Laboratory data

| compound | saturation magnetisation [T], experimental |
|---|---|
| Fe3O4 (magnetite, 0 K) | 0.641 |
| Fe3O4 (298 K) | 0.576 |
| Fe0.94Co0.06 (Im-3m, film, bcc, epitaxial on GaAs(001)) | 2.199 |
| CrBr3 (extrapolated to 0 K, 0 K) | 0.34 |
| Fe2O3 (maghemite (γ), 297 K) | 0.511 |
| (MnO)80(Fe2O3)20 | 0.13 |
| Ni (Fm-3m, fcc, spontaneous, 300 K) | 0.616 |
| GdCo5 (P6/mmm, CaCu5 type, 4.2 K) | 0.22 |
| Co (298 K) | 1.79 |
| (MgO)0.356(MnO)0.341(Fe2O3)0.303 (ceramic, sintered at 1300 C, furnace cooled) | 0.201 |
| CoFe2O4 | 0.6 |
| Ho | 3.7 |